PbS (galena, along [111], 298 K) | lab-measured | longitudinal speed of sound 3.5 km/s
Ti (polycrystal, 293 K) | lab-measured | longitudinal speed of sound 6.3 km/s